Values from experiment

formula & method & Debye temperature [K] \\
\hline
Xe (solid, from low-temperature heat capacity, calorimetric) & experiment & 64 \\
Cu (room temperature fit, calorimetric, 298 K) & experiment & 315 \\
RbI (measured at about half the Debye temperature) & experiment & 115 \\
KCl (low-temperature T^3 limit, calorimetric) & experiment & 231 \\
Mg2Si & experiment & 398 \\
Co2Nb (Fd-3m, MgCu2 type, extrapolated to 0 K, calorimetric) & experiment & 495 \\
LiF (Fm-3m, NaCl structure, low-temperature limit, elastic, 0 K) & experiment & 733 \\
Ag (calorimetric, 4 K) & experiment & 237 \\
Li (Im-3m, bcc, from specific heat between θ/2 and θ, calorimetric) & experiment & 360 \\
Sb (rhombohedral) & experiment & 204 \\
Sn (polycrystal, from polycrystalline elastic constants, isotropic averaging, elastic) & experiment & 185 \\
Sn (gray) & experiment & 210 \\
Cu (elastic) & experiment & 365 \\
YBa2Cu3O7 (ceramic, orthorhombic, oxygen-deficient O7-x, x not stated; from T^3 term below 10 K, calorimetric) & experiment & 384 \\
Ag (mostly from very low temperature heat capacity, calorimetric) & experiment & 225 \\
Sn (I41/amd, β, calorimetric) & experiment & 170 \\